As measured, ZrH1.92 (ε, face-centred tetragonal cell, in two-phase Zr-Y hydride, 298 K) is found to have a unit cell of a = 4.972 Å.

As measured, Ga2Se3 (F-43m, α, zincblende, sharp diffraction component) is found to have a unit cell of a = 5.426 Å.

As measured, TaN0.9 (P-6m2, δ, WC type) is found to have a unit cell of a = 2.938 Å, c = 2.883 Å.

U3O7 (Pa-3, cubic) was studied experimentally, and its unit cell equals a = 5.42 Å.

As measured, CdGa2S4 (I-4) is found to have a unit cell of c = 10.172 Å.

As measured, ErFe1.6Mn0.4H4.10 is found to have a unit cell of a = 7.84 Å.

CoGeF6(H2O)6 (R-3m) was studied experimentally, and its unit cell equals c = 9.48 Å.

As measured, Rb0.75ZrS2 (powder) is found to have a unit cell of a = 3.657 Å, c = 24.05 Å.

As measured, Mg (P63/mmc, powder, hcp, minority phase in hydrogen-cycled Mg-Ni-Cu alloy) is found to have a unit cell of a = 3.213 Å, c = 5.218 Å.

PaAs2 (P4/nmm, ZrSiS type) was studied experimentally, and its unit cell equals a = 3.978 Å, c = 8.134 Å.

Mn (powder, 299 K) was studied experimentally, and its unit cell equals a = 8.912 Å.

K2TiBr6 (Fm-3m, powder, K2PtCl6 type) was studied experimentally, and its unit cell equals a = 10.41 Å.

SrWO4 (tetragonal) was studied experimentally, and its unit cell equals a = 5.405 Å, c = 11.9 Å.

As measured, NaCaPO4 (hexagonal) is found to have a unit cell of a = 10.55 Å, c = 5.77 Å.

Fe2TiO5 (powder, orthorhombic) was studied experimentally, and its unit cell equals a = 9.8 Å, b = 9.97 Å, c = 3.73 Å.

As measured, CuEr3GeS7 (hexagonal) is found to have a unit cell of c = 5.74 Å.